Values from experiment

TiO2 (P42/mnm, rutile, Hill average from single-crystal constants, 298 K) | measured | longitudinal speed of sound 9.3 km/s
CdS (hexagonal, along c, 300 K) | measured | longitudinal speed of sound 4.3 km/s
HgS (α, along [001]) | measured | longitudinal speed of sound 2.5 km/s
ZnS (β) | measured | longitudinal speed of sound 5.5 km/s
Na0.65WO3 (cubic, Hill average from measured single-crystal constants, 431 K) | measured | longitudinal speed of sound 6.2 km/s
Mg2SiO4 (forsterite, along [001]) | measured | longitudinal speed of sound 8.6 km/s
NaCl (Fm-3m, polycrystal, NaCl structure, derived from elastic constants and density, VRH average) | measured | longitudinal speed of sound 4.5 km/s
MgAl2O4 (Fd-3m, spinel, Hill average from single-crystal elastic constants, 298 K) | measured | longitudinal speed of sound 9.8 km/s
Mg1.8Fe0.2SiO4 (olivine) | measured | longitudinal speed of sound 8.4 km/s
TiO2 (P42/mnm, rutile, Hill average from single-crystal constants, 298 K) | measured | longitudinal speed of sound 9.3 km/s
NaBrO3 (cubic, Hill average of single-crystal constants, adiabatic, 300 K) | measured | longitudinal speed of sound 3.9 km/s
Ca5(PO4)3F (fluorapatite, isotropic polycrystalline average) | measured | longitudinal speed of sound 6.8 km/s
Ge (along [110], 293 K) | measured | longitudinal speed of sound 5.4 km/s
TlSr2PrCu2O7 (ceramic, 1212, corrected for porosity, at 10 MHz, minor 1201 phase present, 80 K) | measured | longitudinal speed of sound 3.5 km/s
Pd77.5Cu6Si16.5 (amorphous) | measured | longitudinal speed of sound 4.5 km/s
LiNbO3 (along [100]) | measured | longitudinal speed of sound 6.6 km/s